According to lab measurements, SiO2 (amorphous, at 633 nm, fused silica) has a refractive index of 1.46.

According to lab measurements, Na3PO4(H2O)12 (trigonal, single listed value) has a refractive index of 1.4458.

According to lab measurements, PbF2 (film, at 625.9 nm) has a refractive index of 1.764.

According to lab measurements, SiO (amorphous, at 1060 nm, 298 K) has a refractive index of 1.9.

According to lab measurements, Al2O3 (at 265 nm, in the basal plane, 293 K) has a refractive index of 1.8336.

According to lab measurements, Cu2Pb5(SO4)3(CO3)(OH)6 (caledonite, blue light, middle principal value) has a refractive index of 1.864.

According to lab measurements, BaF2 (listed for fast 220 nm emission) has a refractive index of 1.54.

In the laboratory, SiO2 (amorphous, at 633 nm, silica glass) shows a refractive index of 1.46.

According to lab measurements, As2S3 (amorphous, at 10600 nm, 298 K) has a refractive index of 2.4.

According to lab measurements, Ba(PO3)2 (amorphous, at 546.06 nm, melt-quenched glass) has a refractive index of 1.5899.

In the laboratory, SiO2 (quartz, visible light, along c) shows a refractive index of 1.558.

According to lab measurements, ZnS (visible light, region of no absorption) has a refractive index of 2.42.

According to lab measurements, SiO2 (at 589 nm, coesite, mean refractive index) has a refractive index of 1.59.

In the laboratory, TiO2 (at 589 nm, brookite, anisotropic crystal) shows a refractive index of 2.6.

According to lab measurements, RbH2PO4 (at 1000 nm, in the basal plane) has a refractive index of 1.4941.

In the laboratory, Sb2S3 (film, at 1000 nm) shows a refractive index of 2.7.

According to lab measurements, CaMn2O4 (at 589 nm, marokite, approximate, greatest principal value) has a refractive index of 2.42.

In the laboratory, Ge (at 630 nm, bulk sample) shows a refractive index of 5.45.

According to lab measurements, LiTaO3 (at 633 nm, zero field) has a refractive index of 2.18.

In the laboratory, CsDy(SO4)2(H2O)4 (P21/c, at 435 nm, greatest principal value) shows a refractive index of 1.562.

In the laboratory, Na4SiO4 (at 589 nm) shows a refractive index of 1.536.

In the laboratory, CsCl (at 589 nm) shows a refractive index of 1.6418.

According to lab measurements, BeAl2O4 (Pnma, at 589 nm, chrysoberyl, natural mineral, varies with Fe content, middle principal value) has a refractive index of 1.748.

In the laboratory, PbI2 (at 589 nm, least principal value) shows a refractive index of 2.13.